As measured, AgGaGeS2Se2 (300 K) is found to have an optical gap of 2.4 eV. WO3 (powder, monoclinic, direct-gap Tauc plot, micron-size nanosheet clusters, untreated, diffuse reflectance Tauc plot) was studied experimentally, and its optical gap equals 2.8 eV. As measured, CdS (film, chemical bath deposited, before annealing, optical absorption edge) is found to have an optical gap of 2.4 eV. As measured, ZnO (film, undoped, before thermal annealing) is found to have an optical gap of 3.4 eV. As measured, Be0.1Al0.9B12 (α-AlB12 related, nominal composition, optical absorption, 300 K) is found to have an optical gap of 2.1 eV. As measured, SnO2 (film, direct-allowed plot, 78 nm film on quartz, UV-VIS Tauc plot) is found to have an optical gap of 3.5 eV. As measured, Cu3SnS4 (film, orthorhombic, sulfurized sputtered precursor film, optical absorption) is found to have an optical gap of 1.6 eV. TiO2 (film, indirect, sputtered at 200 W, anatase or anatase-rutile mixture, Tauc plot) was studied experimentally, and its optical gap equals 3.3 eV.